Laboratory data

When As40Se60 (amorphous, film, at 632.8 nm, after light exposure, film under 100 nm thick) is measured, the refractive index is 3.3.
When LiFe0.81Mn0.19PO4 (at 589 nm, triphylite, composition approximate, greatest principal value) is measured, the refractive index is 1.7.
Researchers measured CeSF (tetragonal, PbFCl type, least principal value) and found that its refractive index is 2.
Researchers measured K2SO4 (at 656 nm, orthorhombic, greatest principal value) and found that its refractive index is 1.5.
When PbF2 (at 644 nm, 291.65 K) is measured, the refractive index is 1.8.
Researchers measured GaSe0.97S0.03 (at 1547 nm) and found that its refractive index is 2.7.
When CaF2 (Fm-3m, at 589 nm, fluorite, natural violet accessory mineral) is measured, the refractive index is 1.4.
When InP (at 920 nm) is measured, the refractive index is 3.5.
Researchers measured Al2SiO5 (Pnma, sillimanite, average over directions) and found that its refractive index is 1.6.
When NH4Al(SO4)2(H2O)12 (at 589 nm) is measured, the refractive index is 1.5.
When Ca3SiO5 (at 589 nm, hatrurite, biaxial crystals, greatest principal value) is measured, the refractive index is 1.7.
Researchers measured AlAsO4(H2O)2 (at 589 nm, mansfieldite, middle principal value) and found that its refractive index is 1.6.